composition	electron mass (experimental) [m_e]
HgTe (2.8e+18 carriers per cm³, at Fermi level, degenerate n-type, 4 K)	0.052
InSb (band edge)	0.01359
Zn2SnO4 (Fd-3m, film, inverse spinel, at bottom of non-parabolic conduction band)	0.15
Ge (L-point minimum, transverse)	0.0807
GaAs (F-43m, zincblende, 300 K)	0.068
InAs (cubic (Td))	0.026
AgBr	0.29
CdTe (F-43m, zincblende)	0.09
CdS (average value, n-type)	0.17
ZnTe (conduction band edge)	0.124
Si (cyclotron mass, valleys with long axis at 45 degrees, along [110])	0.24
Si (Fd-3m, diamond, transverse)	0.1905
Ge (L valley, transverse)	0.082
InP (F-43m, zincblende, 4 K)	0.077
InP (Γ valley)	0.078
CdSe (P63mc, wurtzite, along c)	0.13